Laboratory data

compound & method & unit cell \\
\hline
SiB16 (hexagonal) & experiment & a = 6.42 Å, c = 7.99 Å \\
VSe (NiAs type) & experiment & a = 3.66 Å, c = 5.95 Å \\
Ba3(BO3)(PO4) (hexagonal) & experiment & a = 5.49 Å, c = 14.755 Å \\
NdCo12B6 (R-3m, SrNi12B6 type, 298 K) & experiment & a = 9.493 Å \\
NiRb2(PO3)4 (P21/n setting) & experiment & a = 11.227 Å, b = 12.774 Å, c = 7.729 Å \\
KHF2 (tetragonal) & experiment & a = 5.681 Å, c = 6.824 Å \\
Pd1.6Mo6S8 (R-3, rhombohedral, hexagonal axes) & experiment & a = 9.3 Å, c = 10.68 Å \\
Mo2B (tetragonal) & experiment & a = 5.547 Å, c = 4.739 Å \\
Ti (Im-3m, β) & experiment & a = 3.307 Å \\
AmF4 (monoclinic ZrF4 type, body-centred I2/c setting) & experiment & a = 10.1 Å, b = 10.45 Å, c = 8.18 Å \\
Tl2Fe2(SO4)3 (P213, langbeinite) & experiment & a = 10.108 Å \\
Tl2Ba2Ca2Cu3O10 (film, 2223, tetragonal) & experiment & c = 35.6 Å \\